Band-gap energy
- vanadium tetrasulfide (VS4): 1.0 eV
- K3GeS3(OH)(H2O): 3.7 eV